Laboratory data

Measurements on Sm0.4Y2.6Ga1.2Fe3.8O12 (film, epitaxial film) yield a saturation magnetisation of 0.02 T. By experiment, one obtains for Mg0.75Zn0.1Mn0.45Fe1.7O4 (Fd-3m, ceramic, spinel) a saturation magnetisation of 0.23 T. Measurements on Mn0.5Zn0.5Fe2O4 (Fd-3m, spinel, 298 K) yield a saturation magnetisation of 0.39 T. Measurements on Fe66Co18B15Si1 (amorphous) yield a saturation magnetisation of 1.8 T. By experiment, one obtains for Ni0.799Fe0.170Mo0.031 (nominal composition) a saturation magnetisation of 0.8 T. Measurements on Ni (saturation, at 0 K, 0 K) yield a saturation magnetisation of 0.64 T. By experiment, one obtains for Y1.29Ca0.75Sm0.4Lu0.56Fe4.25Ge0.75O12 (film, garnet, 2.32 um LPE film on Gd3Ga5O12, nominal rare-earth content from melt) a saturation magnetisation of 0.052 T. Measurements on CoPt yield a saturation magnetisation of 1 T. By experiment, one obtains for Fe (extrapolated to 0 K, 0 K) a saturation magnetisation of 2.2 T. Measurements on DyFeO3 (weak ferromagnetism of canted antiferromagnet) yield a saturation magnetisation of 0.013 T. By experiment, one obtains for Lu3Fe5O12 (Ia-3d, garnet, 300 K) a saturation magnetisation of 0.18 T. Measurements on Fe3O4 (Fd-3m, spinel, 0 K) yield a saturation magnetisation of 0.64 T. Measurements on (MnO)0.237(ZnO)0.236(Fe2O3)0.527 (ceramic, hot-pressed) yield a saturation magnetisation of 0.3 T. By experiment, one obtains for Y1Gd1Tm1Fe4.2Ga0.8O12 (Ia-3d, film, garnet, LPE epitaxial film on {111} Gd3Ga5O12) a saturation magnetisation of 0.021 T. By experiment, one obtains for Co (0 K) a saturation magnetisation of 1.8 T. By experiment, one obtains for Y3Fe4.97Co0.03O12 (garnet, 293 K) a saturation magnetisation of 0.17 T.